Measured properties

When CsAlSiO4 (Pna21, powder, ABW framework type zeolite, orthorhombic, third-order Birch-Murnaghan fit, 298 K) is measured, the bulk modulus is 42 GPa.

Researchers measured Pd77.5Cu6Si16.5 (amorphous, derived from measured elastic constants, 298 K) and found that its bulk modulus is 182 GPa.

When Cu0.9583Ga0.0417 is measured, the bulk modulus is 136 GPa.

When EuMnO3 (Pnma, orthorhombic, Birch-Murnaghan fit, K0' free, 298 K) is measured, the bulk modulus is 185 GPa.

When LiCl (Fm-3m, rock salt, adiabatic, 300 K) is measured, the bulk modulus is 29 GPa.

Researchers measured SrF2 (from single-crystal elastic constants, 260 K) and found that its bulk modulus is 71 GPa.

When Al2SiO5 (Pnma, sillimanite) is measured, the bulk modulus is 166 GPa.

When MgO (Fm-3m, periclase, adiabatic) is measured, the bulk modulus is 162 GPa.

When Li (Im-3m, bcc, 298 K) is measured, the bulk modulus is 12 GPa.

When MgO (Fm-3m, rock salt, adiabatic, from single-crystal elastic constants, 300 K) is measured, the bulk modulus is 162 GPa.

When InNbO4 (P2/c, wolframite) is measured, the bulk modulus is 179 GPa.

Researchers measured Co2GeO4 and found that its bulk modulus is 192 GPa.

When Mg0.4Fe1.6SiO4 (Fd-3m, spinel (ringwoodite), anhydrous, K' fixed at 4.8) is measured, the bulk modulus is 205 GPa.

When BaFe1.85Cr0.15As2 (tetragonal, Birch-Murnaghan fit with B0' = 4.0, 298 K) is measured, the bulk modulus is 48 GPa.

Researchers measured Fe2SiO4 (polycrystal, fayalite, adiabatic, polycrystalline average, 298 K) and found that its bulk modulus is 136 GPa.

When Mo is measured, the bulk modulus is 280 GPa.